Laboratory data

formula	unit cell (measured)
(PbS)1.13TaS2 (orthorhombic misfit layer, PbS sublattice)	b = 5.778 Å
V3Ga (Pm-3n, Cr3Si type (A15))	a = 4.815 Å
GeS2 (GeS2(h), monoclinic)	a = 6.72 Å
Ni2MnGa0.98Cu0.02 (Fm-3m, L2_1, 298 K)	a = 5.821 Å